Measured properties

In the laboratory, SrB6O10(H2O)4 (tunellite) shows a unit cell of a = 14.39 Å, b = 8.213 Å, c = 9.934 Å.

According to lab measurements, PrCl3(H2O)7 (triclinic Delauny cell, Z=2, 298 K) has a unit cell of a = 8.22 Å, b = 10.29 Å, c = 7.9 Å.

In the laboratory, ScMn6Ge6 (HfFe6Ge6 type) shows a unit cell of a = 5.176 Å, c = 8.099 Å.

In the laboratory, SmCo3Ga9 (NdCo3Ga9 type) shows a unit cell of a = 4.116 Å, b = 12.079 Å, c = 17.111 Å.

According to lab measurements, Eu2Rh5B4 has a unit cell of a = 5.492 Å, b = 9.914 Å, c = 11.237 Å.

According to lab measurements, Cu2BaSnS4 (trigonal) has a unit cell of c = 15.842 Å.

According to lab measurements, Pt2FeNi (ferronickelplatinum, tetragonal) has a unit cell of a = 3.871 Å, c = 3.635 Å.

In the laboratory, Rh2P (Fm-3m, fluorite type) shows a unit cell of a = 5.516 Å.

According to lab measurements, HfGa (HfGa type) has a unit cell of b = 8.503 Å, c = 5.648 Å.

According to lab measurements, Nb3Sn (powder, pulverized single crystal, annealed at 870 K, 294 K) has a unit cell of a = 5.291 Å.

According to lab measurements, CaC2 (I4/mmm, CaC2 type, tetragonal) has a unit cell of a = 3.88 Å, c = 6.37 Å.

In the laboratory, Sr2RhO4 (I4/mmm, K2MgF4 type) shows a unit cell of a = 3.85 Å, c = 12.9 Å.

In the laboratory, Cu1.65Fe1.35O3.35F0.65 (Fd-3m, spinel) shows a unit cell of a = 8.412 Å.

According to lab measurements, SnSc3B (Pm-3m, antiperovskite) has a unit cell of a = 4.571 Å.

According to lab measurements, Th3Bi4 (I-43d, D7_3 (Th3P4 type)) has a unit cell of a = 9.562 Å.

In the laboratory, MoC (γ, hexagonal) shows a unit cell of c = 2.84 Å.